Experimental results

## YbB6 (mean from 293 K to the range 773-1073 K)
Lab-measured results
linear thermal expansion coefficient: 5.8 10⁻⁶/K

## Ga2TiO5 (pseudobrookite, Cmcm setting, along a, 293 to 793 K)
Lab-measured results
linear thermal expansion coefficient: -2.6 10⁻⁶/K

## ZnO (P63mc, wurtzite, along c, 298 K)
Lab-measured results
linear thermal expansion coefficient: 3 10⁻⁶/K

## Fe83B17 (amorphous, annealed)
Lab-measured results
linear thermal expansion coefficient: 0.3 10⁻⁶/K

## Ni (1200 K)
Lab-measured results
linear thermal expansion coefficient: 16 10⁻⁶/K

## Zn (along c, 273 to 373 K)
Lab-measured results
linear thermal expansion coefficient: 62 10⁻⁶/K

## Fe2(MoO4)3 (Pbcn, orthorhombic Sc2(WO4)3 type, average linear, 823 to 1023 K)
Lab-measured results
linear thermal expansion coefficient: 1.3 10⁻⁶/K

## Al2O3 (thermally grown oxide, 1273 K)
Lab-measured results
linear thermal expansion coefficient: 9.6 10⁻⁶/K

## Y3Fe4.7Al0.3O12 (polycrystal, garnet, 623 K)
Lab-measured results
linear thermal expansion coefficient: 10 10⁻⁶/K

## Ge (1100 K)
Lab-measured results
linear thermal expansion coefficient: 8.7 10⁻⁶/K

## NaF (Fm-3m, 300 K)
Lab-measured results
linear thermal expansion coefficient: 34 10⁻⁶/K

## CoSi (300 to 1073 K)
Lab-measured results
linear thermal expansion coefficient: 11 10⁻⁶/K

## LiTaO3 (in the basal plane, 298 K)
Lab-measured results
linear thermal expansion coefficient: 16 10⁻⁶/K

## Al6Si2O13 (mullite, 298 to 1273 K)
Lab-measured results
linear thermal expansion coefficient: 5.1 10⁻⁶/K

## La2Ni0.8Co0.2O4 (Ruddlesden-Popper, 1073 K)
Lab-measured results
linear thermal expansion coefficient: 11 10⁻⁶/K

## BaZr0.9Y0.1O3 (perovskite, oxygen-deficient (O3-delta), dry Ar, 303 to 1273 K)
Lab-measured results
linear thermal expansion coefficient: 8.8 10⁻⁶/K